SiO2 (quartz, Y-cut, thickness shear mode) | measured | piezoelectric coefficient d26 4.4 pC/N